Hg₃Se₂Br₂ is a semiconductor with a bandgap of approximately 2.22 eV.

Hg₂Ta₂O₇ is known to have a bandgap of around 1.8 eV.